[measured] CsClO4 (at 589 nm): refractive index = 1.479
[measured] TiO2 (P42/mnm, at 550 nm, rutile, weighted mean over directions): refractive index = 2.75
[measured] LiNbO3 (at 1150 nm, along c): refractive index = 2.15
[measured] TlAlSiO4 (at 589 nm, least principal value): refractive index = 1.755
[measured] NaAlSi3O8 (at 589 nm, high-temperature albite, synthetic, greatest principal value): refractive index = 1.534
[measured] ZnSiAs2 (at 700 nm, in the basal plane, 300 K): refractive index = 3.5579
[measured] As2S3 (amorphous, infrared glass): refractive index = 2.41
[measured] Pb4Cu4Cl8O4(H2O)5 (at 510 nm, cumengite, along c): refractive index = 1.926
[measured] Ni (film, at 589 nm, electrolytically deposited): refractive index = 1.87
[measured] CdS (P63mc, at 850 nm, wurtzite): refractive index = 2.38
[measured] Ge2Sb2Te5 (film, at 780 nm, crystalline, 298 K): refractive index = 5.2
[measured] CaCO3 (R-3c, at 1909 nm, calcite, along c): refractive index = 1.4757
[measured] Be3Al2Si6O18 (P6/mcc, at 589 nm, beryl, natural emerald (Poona, Australia), Cr-bearing, along c): refractive index = 1.572
[measured] NaH2PO4H2O (Pnma, at 589 nm, orthorhombic, greatest principal value): refractive index = 1.4873
[measured] Si (at 10000 nm, 293 K): refractive index = 3.415
[measured] Si3N4 (amorphous, film, at 550 nm, LPCVD at 750 °C, contains some hydrogen): refractive index = 2.01
[measured] KCa4FSi8O20(H2O)8 (apophyllite, Li light, optically negative sample, along c): refractive index = 1.5415
[measured] Cu (film, at 200 nm, evaporated copper): refractive index = 0.94
[measured] HfO2 (film, at 250 nm, substrate at 250 C): refractive index = 2.15
[measured] SrAl3(AsO4)(SO4)(OH)6 (R-3m, at 589 nm, kemmlitzite, in the basal plane): refractive index = 1.701
[measured] TiSi2 (at 6199 nm, C54, along a): refractive index = 1.106
[measured] LiNbO3 (at 1064.2 nm, 5 mol% MgO-doped, Li/Nb = 0.97, in the basal plane): refractive index = 2.2272
[measured] Na4B10O17(H2O)7 (P-1, at 589 nm, ezcurrite, least principal value): refractive index = 1.468
[measured] Ge (at 80000 nm): refractive index = 4.006